Laboratory data

## Mn3B4 (D7_b (Ta3B4 type))
Lab-measured results
unit cell: a = 3.035 Å, b = 12.838 Å, c = 2.96 Å

## CuUO4 (monoclinic)
Lab-measured results
unit cell: a = 5.475 Å, b = 4.957 Å, c = 6.569 Å

## NH4Cl (cF8)
Lab-measured results
unit cell: a = 6.52 Å

## BaFeTi7O16 (I4/m, henrymeyerite)
Lab-measured results
unit cell: a = 10.219 Å, c = 2.963 Å

## Na2Al2Si3O10(H2O)3 (powder, paranatrolite, pseudo-orthorhombic setting)
Lab-measured results
unit cell: a = 19.07 Å, b = 19.13 Å, c = 6.58 Å

## FePSe (arsenopyrite type, 298 K)
Lab-measured results
unit cell: c = 5.81 Å

## K0.54Sn3.54Bi11.46Se21
Lab-measured results
unit cell: a = 31.91 Å, b = 4.146 Å, c = 17.311 Å

## Na3P (Na3As type)
Lab-measured results
unit cell: a = 4.99 Å, c = 8.815 Å